SiO2 (alpha-quartz, 298 K) | measured | heat capacity 44.4 J/(mol K)
NaCl (Fm-3m, halite, 293 K) | measured | heat capacity 53.8 J/(mol K)